Ni50Mn40Sn10 (monoclinic martensite) | experimental | monoclinic angle β 93.84 °
Fe7S8 (4C pyrrhotite) | experimental | monoclinic angle β 90.47 °
FeB2P2O7(OH)5 (monoclinic) | experimental | monoclinic angle β 109.01 °
CaTiSiO5 (sphene) | experimental | monoclinic angle β 119.72 °
Dy(OH)2Cl (1s monoclinic) | experimental | monoclinic angle β 107.88 °
Hg2Cl2 (low-temperature monoclinic) | experimental | monoclinic angle β 90.4 °
LuCl3(H2O)6 (298 K) | experimental | monoclinic angle β 93.65 °
CaBe3(PO4)2(OH)2(H2O)4 (weinebeneite) | experimental | monoclinic angle β 95.76 °
Ba2LaIrO6 | experimental | monoclinic angle β 90.29 °
Eu(PO3)3 (monoclinic C-form, Ic setting) | experimental | monoclinic angle β 97.23 °
Rb2Ag4S3 (powder, K2Ag4S3 type) | experimental | monoclinic angle β 108.6 °
ThC2 (monoclinic) | experimental | monoclinic angle β 104 °
ScInSi2O7 | experimental | monoclinic angle β 102.8 °
Pd(CN)2(NH3)2 (cis, monoclinic) | experimental | monoclinic angle β 111.82 °
P4N4F8 (monoclinic) | experimental | monoclinic angle β 109.5 °
Al2Si4O10(OH)2 (pyrophyllite) | experimental | monoclinic angle β 99.9 °
Cu9S5 (roxbyite) | experimental | monoclinic angle β 90 °
CaMg2.25Al3.5Si1.25O10(OH)2 (xanthophyllite, monoclinic) | experimental | monoclinic angle β 100 °
Mg5(Si4O10)2(OH)2(H2O)8 (palygorskite (attapulgite)) | experimental | monoclinic angle β 74.8 °
AlCu (η2) | experimental | monoclinic angle β 55.04 °
(NH4)3Ga2(PO4)3 (monoclinic) | experimental | monoclinic angle β 111.28 °
CoSb2 (arsenopyrite, 298 K) | experimental | monoclinic angle β 118.2 °
K0.66Sn4.82Bi11.18Se22 | experimental | monoclinic angle β 99.249 °
Ir4Si5 (Rh4Si5 type) | experimental | monoclinic angle β 100.14 °
Cu5InP16 (monoclinic) | experimental | monoclinic angle β 109.96 °
Cu3Zr2F14(H2O)16 (monoclinic) | experimental | monoclinic angle β 91.8 °
S4N4(AlCl4)2 | experimental | monoclinic angle β 122.24 °
Gd3(BO3)2F3 (293 K) | experimental | monoclinic angle β 97.3 °
Co(NH3)6Cl3 | experimental | monoclinic angle β 112.96 °
Mg9Si4O18H2 (clinohumite) | experimental | monoclinic angle β 100.64 °
NaLiAl2(Al2Si2O10)(OH)2 (ephesite-2M1) | experimental | monoclinic angle β 95.08 °
(NH4)6W3O4F10(H2O) | experimental | monoclinic angle β 93.82 °